Reported measurements

By experiment, one obtains for CaMgSi2O6 (diopside, exchange with CO-CO2 at 0.1 MPa, for O, along c, 1377 to 1524 K) an activation energy of diffusion of 4.7365 eV.
By experiment, one obtains for Sm2O3 (for O, 973 to 1273 K) an activation energy of diffusion of 0.92 eV.
Measurements on SiO2 (amorphous, film, P2O5 vapour source in N2, P about 1e21 cm-3, for P) yield an activation energy of diffusion of 2.3 eV.
Measurements on Be (for Ag, along c, 923 to 1183 K) yield an activation energy of diffusion of 1.7042 eV.
Measurements on Si (for Fe, 303 to 1523 K) yield an activation energy of diffusion of 0.68 eV.
Measurements on AgAu (50-50 alloy, tracer diffusion, for Au) yield an activation energy of diffusion of 1.9124 eV.
By experiment, one obtains for ZrC0.96 (for Zr) an activation energy of diffusion of 7.5 eV.
By experiment, one obtains for YBa2Cu3O7 (film, approximate, oxygen-deficient films, chemical diffusion in molecular oxygen, for O) an activation energy of diffusion of 1.2 eV.
Measurements on InAs (for Cu) yield an activation energy of diffusion of 0.54 eV.
Measurements on CsCl (Pm-3m, α (CsCl structure), approximate, common value for Ar, Kr and Xe, for Kr) yield an activation energy of diffusion of 1.2 eV.
Measurements on Cu (impurity diffusion, for Ag) yield an activation energy of diffusion of 2 eV.
By experiment, one obtains for CsI (for Xe, 423 to 773 K) an activation energy of diffusion of 1 eV.
By experiment, one obtains for Cu (for Al) an activation energy of diffusion of 1.7137 eV.
By experiment, one obtains for Cu (for H, 703 to 913 K) an activation energy of diffusion of 0.42 eV.
Measurements on Fe3O4 (magnetite, self-diffusion, in equilibrium with Fe2O3, for Fe) yield an activation energy of diffusion of 2.385 eV.
Measurements on CdSe (saturated Cd pressure, for Cd, 873 to 1173 K) yield an activation energy of diffusion of 1.25 eV.
Measurements on Nb (bcc, self-diffusion, for Nb) yield an activation energy of diffusion of 3.62 eV.
Measurements on Si (for Ga) yield an activation energy of diffusion of 3.34 eV.
By experiment, one obtains for CaF2 (Fm-3m, fluorite, intrinsic, for Ca) an activation energy of diffusion of 3.8 eV.
By experiment, one obtains for AgCl (for Ag, 573 to 653 K) an activation energy of diffusion of 0.92 eV.
Measurements on Ag (dilute impurity diffusion, for Au) yield an activation energy of diffusion of 1.98 eV.
By experiment, one obtains for Si (amorphous, film, a-Si:H, hydrogenated amorphous silicon, plasma-grown, dense, for H) an activation energy of diffusion of 1.49 eV.
By experiment, one obtains for Si (mean of several published measurements, for In) an activation energy of diffusion of 3.77 eV.
By experiment, one obtains for Ag (for Ag) an activation energy of diffusion of 1.9124 eV.
Measurements on SiC (with D0 = 1.8 cm2/s, for Al) yield an activation energy of diffusion of 4.9 eV.
By experiment, one obtains for Fe (Fm-3m, γ, for N, 1183 to 1664 K) an activation energy of diffusion of 1.7458 eV.
By experiment, one obtains for Fe (Im-3m, bcc, for N) an activation energy of diffusion of 0.81 eV.
Measurements on Cu (dilute impurity, for As) yield an activation energy of diffusion of 1.83 eV.
By experiment, one obtains for Fe (α, bcc, for Fe) an activation energy of diffusion of 2.91 eV.
Measurements on Si (for As, 1323 to 1623 K) yield an activation energy of diffusion of 3.6 eV.
By experiment, one obtains for Se (amorphous, for In) an activation energy of diffusion of 0.32 eV.
By experiment, one obtains for Nb (α, for D, 153 to 323 K) an activation energy of diffusion of 0.123 eV.